KSb₅S₈
Band gap: 1.82 eV

CdSb
Band gap: 0.45 eV

InSbSe₃
Band gap: 1.1 eV

Ca₅Al₂Sb₆
Band gap: 0.5 eV